## Si (donor, 0/+, for Cr)
Experimental results
defect level below the conduction band: 0.22 eV

## ZnO (for Zn interstitial)
Experimental results
defect level below the conduction band: 0.05 eV